Measured properties

| composition | Néel temperature [K], experimental |
|---|---|
| CsMnF3 | 53.6 |
| TbBi | 18 |
| TmCrO3 (upper transition) | 123.7 |
| ErSb (Fm-3m, rock salt) | 3.7 |
| NdTe (Fm-3m, NaCl type) | 10.2 |
| CeIn3 | 10.4 |
| FeTiO3 (R-3, ilmenite) | 57.35 |
| CeRhGe3 (I4mm, BaNiSn3 type, highest of three magnetic transitions) | 14.6 |
| MnO (bulk) | 122 |
| MnTe2 | 83.8 |
| ZnFe2O4 (normal spinel) | 9 |
| NiS (P63/mmc, B8 (NiAs type), coincides with semiconductor-metal transition) | 265 |
| K2NiF4 (layered tetragonal perovskite) | 97.2 |
| TbSr2Cu2.69Mo0.31O7 (powder, Tb ordering, approximate) | 5.4 |
| DyOs2Si2 | 23 |
| EuVO3 (distorted perovskite, V sublattice, onset of weak ferromagnetism) | 133 |
| Ce (hcp) | 12.5 |
| EuNiGe3 | 14 |
| YbBa2Cu3O7 (Yb sublattice ordering, approximate) | 0.33 |
| Mn5Si3 (orthorhombic, onset of collinear antiferromagnetism) | 99 |
| EuCr3(BO3)4 (approximate value) | 9 |
| DyFeO3 (Fe sublattice ordering) | 648 |
| Sr2CoOsO6 (double perovskite, upper of two transitions, partial order, approximate) | 108 |
| NaCoF3 (Pnma) | 74 |